PbCl(OH) (Pnma, laurionite) by measurement -> density 6.2 g/cm³
Pu2S3 (γ) by measurement -> density 8.4 g/cm³
SrS (288 to 298 K) by measurement -> density 3.7 g/cm³
Al2SiO5 (kyanite, specific gravity of natural mineral) by measurement -> density 3.6 g/cm³
Fe3Al2(SiO4)3 (Ia-3d, almandite (garnet), specific gravity of mineral) by measurement -> density 4.2 g/cm³
LiI (298 K) by measurement -> density 4.1 g/cm³
Mg0.94Fe0.06SiO3 (orthorhombic pyroxene, 298 K) by measurement -> density 3.3 g/cm³
Tl2S (specific gravity) by measurement -> density 8 g/cm³
Tb (298 K) by measurement -> density 8.3 g/cm³
TiO (14% of both cation and anion sites vacant) by measurement -> density 5 g/cm³
GaP (theoretical density) by measurement -> density 4.1 g/cm³
KHf2(PO4)3 (directly measured density) by measurement -> density 4.4 g/cm³
Rb2Pt(CN)4Cl0.3(H2O)3 (tetragonal) by measurement -> density 3 g/cm³
SnCl2(H2O)2 (P21/c, monoclinic) by measurement -> density 2.7 g/cm³
Ag (fcc, 293 K) by measurement -> density 10 g/cm³
Al(OH)3 (gibbsite, monoclinic) by measurement -> density 2.4 g/cm³
CsZnSmTe3 (orthorhombic, calculated from X-ray cell, 153 K) by measurement -> density 5.6 g/cm³
PbF2 (given as specific gravity) by measurement -> density 8.4 g/cm³
Ca3Fe4(OH)6(H2O)3(AsO4)4 (C2/c, arseniosiderite) by measurement -> density 3.6 g/cm³
TiFeSi (Ima2, ordered Fe2P-type superstructure, orthorhombic) by measurement -> density 5.5 g/cm³
Mn3O4 (I41/amd, hausmannite, specific gravity of mineral) by measurement -> density 4.8 g/cm³
Cd (listed as specific gravity) by measurement -> density 8.6 g/cm³
Sc by measurement -> density 3 g/cm³
LiGeTe2 (triclinic, X-ray density) by measurement -> density 4.9 g/cm³